Zr2Ru3Si4 is a metallic conductor, and has no bandgap. SrMg3SiN4 is characterized by a bandgap of 3.9 eV.